Measured properties

Mn2SnS4(N2H4)5 (monoclinic) by measurement -> monoclinic angle β 90.588 °
Er2S3 (δ) by measurement -> monoclinic angle β 98.67 °
Fe(PO3)2 by measurement -> monoclinic angle β 107.22 °
KAl2Si3BO10(OH)2 (boromuscovite 1M) by measurement -> monoclinic angle β 101.31 °
BaBiO3 (monoclinic) by measurement -> monoclinic angle β 90.16 °
Th2N2(NH) by measurement -> monoclinic angle β 92.21 °
Li2Cr2O7(H2O)2 by measurement -> monoclinic angle β 93.5 °
K2Mo3O10 by measurement -> monoclinic angle β 98.84 °
NO2NH2 by measurement -> monoclinic angle β 112.4 °
Fe3O4 (monoclinic (mP56), below Verwey transition at 122 K) by measurement -> monoclinic angle β 90.236 °
KAl3Si3O10(OH)2 (muscovite-2M1, 298 K) by measurement -> monoclinic angle β 95.2 °
Mn2Te3O8 (Zn2Te3O8 type, monoclinic) by measurement -> monoclinic angle β 98.1 °